formula & method & unit cell \\
\hline
TlAg3S2 & experiment & a = 8.15 Å, b = 8.79 Å, c = 7.03 Å \\
FeMnO3 (powder, cubic, in multiphase powder calcined at 900 C) & experiment & a = 9.365 Å \\
Na1.902Hf1.098Se3 (Na2ZrS3 type, nominally Na2HfSe3, Na/Hf disorder on 2a site) & experiment & a = 6.895 Å, b = 11.952 Å, c = 7.254 Å \\
Rb2PtCl6 (Fm-3m, K2PtCl6 type (J1_1)) & experiment & a = 9.9 Å \\
Rh2As (β, Co2P type (C23)) & experiment & c = 7.352 Å \\
S (293 K) & experiment & a = 10.5 Å, b = 12.95 Å, c = 24.6 Å \\
ZnAl2O4 (Fd-3m, spinel) & experiment & a = 8.099 Å \\
KAlSi3O8 (adularia, natural, 89% Or, 9% Ab) & experiment & a = 8.554 Å, b = 12.97 Å, c = 7.207 Å \\
Rb3TbF7 (cubic, (NH4)3ZrF7 type) & experiment & a = 9.408 Å \\
Tl (P63/mmc, hcp) & experiment & a = 3.47 Å, c = 5.52 Å \\
Mn2O3 (orthorhombically distorted bixbyite, Pcab setting, 298 K) & experiment & b = 9.423 Å \\
BeO (β) & experiment & a = 4.75 Å, c = 2.74 Å \\
AgGaS2 (chalcopyrite) & experiment & a = 5.758 Å, c = 10.306 Å \\
NbP (I41md, β, NbAs type) & experiment & a = 3.334 Å, c = 11.378 Å \\
Ir0.28W0.72 (P42/mnm, D8b) & experiment & a = 9.67 Å, c = 5 Å \\
(C59N)2 (monoclinic, sublimed, solvent-free) & experiment & a = 17.25 Å, b = 9.96 Å, c = 19.44 Å \\
Li2Mg2(NH)3 (tetragonal) & experiment & a = 5.15 Å, c = 9.67 Å \\
B6P (R-3m, boron carbide type, 300 K) & experiment & a = 5.984 Å, c = 11.85 Å \\
Na5.5Mn0.25ZrSi6O16(OH)2 (kapustinite) & experiment & a = 10.69 Å, b = 10.31 Å, c = 7.41 Å \\
LaNi5Sn (P63/mmc, CeNi5Sn type) & experiment & a = 4.971 Å, c = 19.99 Å \\
Nd6NiGe2S14 (hexagonal) & experiment & a = 10.076 Å, c = 5.761 Å \\
Bi1.06NbSe2.95 (misfit layered crystal, EDX composition) & experiment & c = 24.18 Å \\
OsP2 (loellingite, 298 K) & experiment & a = 5.1 Å \\
CaSO4(H2O)0.5 (hemihydrate, rhombohedral) & experiment & c = 12.7 Å \\
InAsO4(H2O)2 (orthorhombic, axis setting with b < c < a) & experiment & c = 10.345 Å \\
Cu3PS4 (powder, enargite type) & experiment & a = 7.281 Å, b = 6.294 Å, c = 6.066 Å \\
B2H6 & experiment & a = 4.55 Å, c = 8.71 Å \\
Ta5Ge3 (I4/mcm, β, Mo5Si3 type) & experiment & a = 10.01 Å, c = 5.15 Å \\
Cr3Os (Pm-3n, A15) & experiment & a = 4.699 Å \\
AgNO3 (calcite type (NaNO3 structure), hexagonal cell, 437 K) & experiment & a = 5.203 Å, c = 17.045 Å \\
FeF3(H2O)3 (P4/n, β) & experiment & a = 7.846 Å, c = 3.877 Å \\
Al4.52Ge1.48O9.74 (mullite type) & experiment & a = 7.65 Å, b = 7.779 Å, c = 2.925 Å \\